{"formula": "InSb (referred to 0 K)", "source": "experimental", "Debye temperature [K]": 203}
{"formula": "LuNi2B2C (calorimetric, 1.5 to 100 K)", "source": "experimental", "Debye temperature [K]": 360}
{"formula": "Ne (solid, low temperature limit)", "source": "experimental", "Debye temperature [K]": 75}
{"formula": "TiN", "source": "experimental", "Debye temperature [K]": 809}